Experimental results

compound & method & Vickers hardness [kgf/mm²] \\
\hline
Ho (10 kg load) & experiment & 42 \\
Pt0.552Rh0.448 (298 K) & experiment & 125 \\
Si3N4 (ceramic, 298 K) & experiment & 1750 \\
SiC (polycrystal) & experiment & 3300 \\
V3Si (Pm-3n, A15, Cr3Si type) & experiment & 1500 \\
Mn7SiO12 (braunite) & experiment & 595 \\
Ir (polycrystal, 99.93% pure, vacuum annealed 1.5 h at 2000 C, 293 K) & experiment & 179 \\
NbTiZr (polycrystal, 30 kgf load, 298 K) & experiment & 295 \\
Ca3ZrSi2O9 (P21/c, baghdadite, natural, about 11% Ti on Zr site; 50 g load, average) & experiment & 750 \\
MoSi2 (polycrystal, spray-formed, annealed 1100 C 2 h) & experiment & 1203 \\
Cr (Im-3m, bcc) & experiment & 200 \\
ZrN & experiment & 2000 \\
SiC & experiment & 3000 \\
Pt0.779Rh0.221 (annealed) & experiment & 80 \\
Pd77.5Cu6Si16.5 (amorphous, melt-spun wire, 100-160 um diameter) & experiment & 380 \\
MgAl2O4 (ceramic, spinel, dense, 0.1 kgf load) & experiment & 1500 \\
Pt0.960Mo0.040 (2 wt% solute, solution-treated and water-quenched) & experiment & 130 \\
Pd (film, electrodeposited, 10 g load) & experiment & 320 \\
Ti0.35Al0.65N (film, HV0.05, 1.3-1.8 um PVD coating on cemented carbide) & experiment & 3140 \\
Fe (typical value) & experiment & 80 \\
V & experiment & 140 \\
Os (as melted) & experiment & 800 \\
Mo0.841Hf0.159 (186 K) & experiment & 624 \\
NiAs (niccolite, natural mineral, mean of reported values) & experiment & 419 \\
WSi2 & experiment & 1090 \\
Mg70Ca10Al20 (amorphous, metallic glass ribbon) & experiment & 199 \\
Fe0.9194Rh0.0806 (77 K) & experiment & 237 \\
NbC (Fm-3m, NaCl type, microhardness, 50 g load) & experiment & 2400 \\
Au0.5Pt0.5 (single-phase solid solution) & experiment & 250 \\
Cr (film, electroplated coating, 10-50 um thick) & experiment & 900 \\
Rh (microhardness, HV0.02) & experiment & 132 \\
Pb (surface, after 10 days) & experiment & 6 \\